{"formula": "Mg3As2 (Ia-3, Tl2O3 type)", "source": "lab-measured", "density [g/cm³]": 3.1}
{"formula": "Gd15Co85 (amorphous)", "source": "lab-measured", "density [g/cm³]": 8.8}
{"formula": "Ba2DyAlO5 (monoclinic, X-ray density)", "source": "lab-measured", "density [g/cm³]": 6.3}
{"formula": "ZrC (ceramic, bulk density)", "source": "lab-measured", "density [g/cm³]": 6.7}